Task: give the experimental result for CaO (298.15 K).
Answer: standard entropy 39 J/(mol K)

Task: give the experimental result for Ag7TlS4 (298 K).
Answer: standard entropy 503.2 J/(mol K)

Task: give the experimental result for SiO2 (low quartz (α), 298 K).
Answer: standard entropy 41.8 J/(mol K)

Task: give the experimental result for Gd6WO12 (298 K).
Answer: standard entropy 569 J/(mol K)

Task: give the experimental result for K2SeO4 (298.15 K).
Answer: standard entropy 202.1 J/(mol K)

Q: What standard entropy has been measured for SrSO4 (298 K)?
A: 121.75 J/(mol K).

Q: What standard entropy has been measured for MnS (α, cubic, 298 K)?
A: 78 J/(mol K).

Q: What standard entropy has been measured for Ca3V2O8 (298 K)?
A: 275 J/(mol K).

Q: What standard entropy has been measured for Ag2CrO4 (298 K)?
A: 214 J/(mol K).

Task: give the experimental result for Cr2Se3 (γ, 298.15 K).
Answer: standard entropy 178 J/(mol K)

Q: What standard entropy has been measured for C (Fd-3m, diamond, 298.15 K)?
A: 2.362 J/(mol K).

Q: What standard entropy has been measured for Pu2O3 (β (A), La2O3 type hexagonal)?
A: 163 J/(mol K).

Q: What standard entropy has been measured for FeSe2 (298.15 K)?
A: 86.8 J/(mol K).

Q: What standard entropy has been measured for MgSO4(H2O)7 (epsomite, 298 K)?
A: 372 J/(mol K).

Task: give the experimental result for SrBr2(H2O)1 (298 K).
Answer: standard entropy 180 J/(mol K)

Q: What standard entropy has been measured for Ca2SiO4 (Pnnm, β, 298 K)?
A: 127.6 J/(mol K).

Q: What standard entropy has been measured for Zn (298 K)?
A: 41.64 J/(mol K).

Task: give the experimental result for K (Im-3m, bcc, 298.15 K).
Answer: standard entropy 64.63 J/(mol K)

Q: What standard entropy has been measured for CuI (marshite, 298 K)?
A: 96.6 J/(mol K).

Task: give the experimental result for Fe3C (298 K).
Answer: standard entropy 108 J/(mol K)

Task: give the experimental result for NbCl4 (orthorhombic, 298 K).
Answer: standard entropy 179.9 J/(mol K)

Task: give the experimental result for SiO2 (P41212, low cristobalite (α), 298 K).
Answer: standard entropy 43.26 J/(mol K)

Q: What standard entropy has been measured for Cu2S (α, 298.15 K)?
A: 118.8 J/(mol K).

Task: give the experimental result for Sb2S3 (stibnite, 298.15 K).
Answer: standard entropy 182 J/(mol K)